| compound | melting point [K], measured |
|---|---|
| Pb0.8Sn0.2Te (Fm-3m, NaCl type, solidus) | 1168 |
| CaAl4O7 (grossite, incongruent) | 2038 |